Values from experiment

As measured, ScN is found to have a standard entropy of 30 J/(mol K).
As measured, CaCO3 (R-3c, calcite, 298 K) is found to have a standard entropy of 91.71 J/(mol K).